Values from experiment

[lab-measured] FeCl2(H2O)2 (relative to iron metal at 290 K, for Fe, 77 K): isomer shift = 1.24 mm/s
[lab-measured] FeOOH (γ, against Fe metal, for Fe, 295 K): isomer shift = 0.38 mm/s
[lab-measured] EuPd2Si2 (amorphous, film, relative to EuF3; temperature independent down to 1.4 K, for Eu, 295 K): isomer shift = -10 mm/s
[lab-measured] FeBr2(H2O)2 (relative to alpha-Fe, for Fe, 298 K): isomer shift = 1.14 mm/s